The gap is 2.52 eV for cadmium thiogermanate and 0 eV for Ag₄Ge.